Cu₃DyS₃ is known to have a band gap of 1.6 eV. The conduction band of Li₄CdSn₂S₇ lies around 2.59 eV above its valence band.